compound, source, monoclinic angle β [°]
"Na2Fe2F7 (monoclinic weberite type (Z = 16), 298 K)", experimental, 99.97
Mg2Pr4Ti3Si4O22, experimental, 113.1
"Pb2CoTeO6 (polycrystal, monoclinic (below 125 K), 5 K)", experimental, 90.12
Ca(NH2BH3)2, experimental, 93.19